Measured properties

compound	linear thermal expansion coefficient (experimental) [10⁻⁶/K]
CaSO4(H2O)2 (gypsum, along third principal axis of expansion tensor, 313 K)	29
UN (cubic, 293 to 1772 K)	9.86
LuB12 (300 to 1300 K)	5
Si3N4 (ceramic, pressureless sintered, typical value)	3.4
Al2O3 (ceramic, corundum, 99.5% alumina substrate)	6.8
KMg3(Si3Al)O10F2 (C2/m, fluor-phlogopite, mean, above 400 C, along a*)	6.7
V (298 K)	7.92
LiH (298 K)	29.6